Values from experiment

compound, source, density [g/cm³]
"Na3Al16(SO4)2(PO4)10(OH)17(H2O)20 (peisleyite, measured specific gravity)", experimental, 2.12
"FeTa2O6 (ferrotantalite, mineral)", experimental, 7.95
"Yb (polycrystal, 99.9% purity sample)", experimental, 6.991
"Ti5Si3 (P63/mcm, Mn5Si3 type)", experimental, 4.376
CdTe, experimental, 5.8
"NaB3O5(H2O)2 (C2/c, ameghinite, calculated from X-ray cell)", experimental, 2.037
"CsI (Tl-activated, 298 K)", experimental, 4.51
Li5GeN3 (cubic), experimental, 2.95